Experimental results

[lab-measured] BI3 (P63/m, BCl3 type): unit cell = a = 7.086 Å